Values from experiment

[experimental] CaF2 (at 8300 nm, Irtran 3, 298 K): refractive index = 1.3
[experimental] InP (at 800 nm): refractive index = 3.5
[experimental] MgF2 (P42/mnm, at 213.86 nm, sellaite, along c, 292.65 K): refractive index = 1.4
[experimental] Al2Be3Si6O18 (at 589 nm, beryl, heliodor): refractive index = 1.6